Measured properties

compound	density (experimental) [g/cm³]
Fe2O3 (hematite, specific gravity of mineral)	5.3
Sn (white, tetragonal)	7.3
SrBr2(H2O)6 (P321)	2.4
Nd6NiGe2S14 (hexagonal, calculated from X-ray cell)	5
SeOBr2 (298 K)	3.4
Na3(NO3)(SO4)(H2O) (P21/m, darapskite, measured specific gravity)	2.2
H6TeO6 (monoclinic, 298 K)	3.1
CaAl2Si2O8 (anorthite, specific gravity of mineral)	2.7
NaGe (monoclinic)	3.1
Sr (Fm-3m, fcc, 293.15 K)	2.6
CaAl(PO4)(OH)2(H2O) (C2221, foggite, calculated from X-ray cell)	2.8
AlPO4(H2O)2 (Pbca, variscite, measured specific gravity)	2.6
Al (293 K)	2.7
FeSiO3 (clinoferrosilite, 298 K)	4
BaS3 (P-421m, X-ray density)	3.9
Fe (initial density of shock samples)	7.9
MnS (green form)	4
Cu(NO3)2(H2O)3	2.2
AgLa3GeS7 (hexagonal)	5
Ar (solid)	1.6
LiH (cubic, 298 K)	0.78
Bi2Te3 (slightly Bi-rich)	7.9
CaCO3 (R-3c, calcite)	2.8
Cu2ZnSnSe4 (I-42m, stannite, 298 K)	5.7
CoCl2(H2O)6 (given as specific gravity)	1.9
Fe0.764Al0.236	6.7
YSI (hexagonal)	4
SiO2 (amorphous, fused silica, fiber, from specific gravity)	2.2
Bi (specific gravity, water at 0 C = 1)	9.8
GaAs (298 K)	5.3
Sc7As3 (I4/mcm, tetragonal, X-ray density)	4.3
Pb8O2Zn(OH)6(SO4)4(H2O)6 (sulfatoredmondite, monoclinic, calculated from X-ray cell)	5.2